| compound | elastic constant C11 [GPa], lab-measured |
|---|---|
| KNbO3 (orthorhombic, constant electric field, 298 K) | 224 |
| Gd (P63/mmc, hcp, 298 K) | 66.7 |
| Cd (hexagonal, 300 K) | 114.5 |
| BaF2 (cubic, 298 K) | 90.7 |
| CdS (hexagonal) | 84.32 |
| Ge (diamond structure, 298 K) | 126 |
| Al (adiabatic, 83 K) | 114.25 |
| LiCl (300 K) | 48.3 |